Measured properties

composition	unit cell (experimental)
TiCr1.1V0.9 (Im-3m, powder, bcc)	a = 3.06 Å
YbMg2 (P63/mmc, MgZn2 type (C14))	a = 6.249 Å, c = 10.127 Å
TlFeS2 (monoclinic, synthetic)	a = 11.64 Å, b = 5.31 Å, c = 10.51 Å
SeO2 (selenolite)	a = 8.35 Å, c = 5.05 Å
RbCr(SO4)2(H2O)12 (Pa-3, alum)	a = 12.279 Å
Fe9MnTi10H17	a = 4.714 Å, b = 2.837 Å, c = 4.714 Å
Ge (Fd-3m, diamond)	a = 5.651 Å
Bi(NO3)3(H2O)5 (triclinic)	a = 8.652 Å, b = 10.68 Å, c = 6.525 Å